- Mn2SiO4 (600 K): elastic constant C23 (lab-measured) 88.3 GPa
- Mg (hexagonal, 298 K): elastic constant C23 (lab-measured) 21.7 GPa
- Mg2SiO4 (forsterite, 1700 K): elastic constant C23 (lab-measured) 63.3 GPa
- NaMgF3 (orthorhombic perovskite, 298 K): elastic constant C23 (lab-measured) 43 GPa
- Si (axes 1 and 2 rotated 45 deg about cubic axis 3): elastic constant C23 (lab-measured) 63.9 GPa
- Zn (hexagonal, 298 K): elastic constant C23 (lab-measured) 50 GPa